Some typical values of the band gap are 1.92 eV for Ba2InSbSe5, 2.28 eV for CdIn2S4, 0 eV for V3In and 1.53 eV for CuInS2.